composition & method & unit cell \\
\hline
La1.85Sr0.15Cu0.985Ni0.015O4 (powder) & experiment & a = 3.776 Å, c = 13.24 Å \\
Mg1.8Fe0.2SiO4 (olivine) & experiment & a = 4.762 Å, b = 10.225 Å, c = 5.994 Å \\
Hg3Te2Cl2 (I213, cubic) & experiment & a = 9.33 Å \\
LaCu5 (P6/mmm, Zn5Ca type) & experiment & a = 5.17 Å, c = 4.12 Å \\
Cr0.7Zr0.2S (hexagonal Cr1-xS type, inclusion in steel, microprobe composition) & experiment & a = 3.507 Å, c = 5.886 Å \\
Ti2O (P-3m1, anti-CdI2 type, 298 K) & experiment & c = 4.83 Å \\
CdSe (P63mc, wurtzite) & experiment & a = 4.298 Å, c = 7.016 Å \\
La2NiO4 (I4/mmm, powder, K2NiF4 type) & experiment & a = 3.87 Å, c = 12.62 Å \\
MoS2 (P63/mmc, molybdenite, C7) & experiment & a = 3.161 Å, c = 12.299 Å \\
Tl6Ge2Te6 (triclinic) & experiment & b = 9.714 Å \\
GeSe0.9Te0.1 (cubic, 903 K) & experiment & a = 5.759 Å \\
OsTe2 (Pa-3, pyrite type (C2)) & experiment & a = 6.398 Å \\
ScH0.15 (300 K) & experiment & a = 3.321 Å, c = 5.286 Å \\
KBF4 (orthorhombic) & experiment & a = 8.659 Å, b = 5.48 Å, c = 7.03 Å \\
AgYTe2 (trigonal, CuScS2 type) & experiment & a = 4.323 Å, c = 7.03 Å \\
SnCl2(H2O)2 (monoclinic) & experiment & a = 9.318 Å, b = 7.257 Å, c = 8.973 Å \\
Na7U6F31 (R-3, Na7Zr6F31 type, rhombohedral, hexagonal axes, along a) & experiment & a = 14.72 Å \\
Ni2P (as-cast multiphase sample, about 0.2 at.% Sn) & experiment & a = 5.864 Å \\
CeP5O14 (fourth structure type (triclinic)) & experiment & a = 9.227 Å, b = 8.89 Å, c = 7.219 Å \\
WB (tetragonal (δ)) & experiment & a = 3.115 Å, c = 16.92 Å \\
ErCl3(H2O)6 (298 K) & experiment & b = 6.447 Å \\
VBr2 (P-3m1, CdI2 type) & experiment & a = 3.77 Å \\
LaZn5 (P6/mmm, Zn5Ca type) & experiment & a = 5.43 Å, c = 4.23 Å \\
CdAl4O7 & experiment & a = 12.68 Å, b = 8.86 Å, c = 5.4 Å \\